Experimental results

[measured] MgF2 (at 640 nm, along c, 298 K): refractive index = 1.3886
[measured] TiO2 (I41/amd, anatase): refractive index = 2.565
[measured] K3Cu3AlO2(SO4)4 (at 589 nm, least principal value): refractive index = 1.542
[measured] ZnTe (at 569 nm, cubic (-43m)): refractive index = 3.111
[measured] TiO2 (film, at 640 nm, 140 nm thick, substrate at 100 C): refractive index = 2.22
[measured] Rb2CrO4 (at 589 nm, orthorhombic): refractive index = 1.71
[measured] Lu3Al5O12 (at 193 nm, garnet): refractive index = 2.14
[measured] CaF2 (at 1600 nm): refractive index = 1.4258
[measured] BaCu3(VO4)2(OH)2 (at 589 nm, vésigniéite, greatest principal value): refractive index = 2.08
[measured] RbAl(SO4)2(H2O)12 (at 589 nm, alum, relative to air, 280 to 294 K): refractive index = 1.4566
[measured] SiO2 (amorphous, at 700 nm, silica fiber): refractive index = 1.455
[measured] Zn(NH3)2Cl2 (at 589 nm, greatest principal value): refractive index = 1.63